formula & method & longitudinal speed of sound [km/s] \\
\hline
Al2O3 (ceramic, 99.9% Al2O3, 4 um grains) & experiment & 10.82 \\
Mg2SiO4 (forsterite, along [100]) & experiment & 10.093 \\
CdGeO3 (polycrystal, garnet, sample density 6.50 g/cm3) & experiment & 5.77 \\
LiTaO3 (trigonal, Hill average of single-crystal elastic constants, 298 K) & experiment & 5.78 \\
Nb0.68Ti0.32 (annealed 1300 C, 4.2 K) & experiment & 5.04 \\
BaSO4 (barite, isotropic polycrystal average) & experiment & 4.37 \\
C (Fd-3m, diamond, derived from measured stiffness and density, along [100], 298 K) & experiment & 17.5 \\
Pb (along [100], 293 K) & experiment & 2.03 \\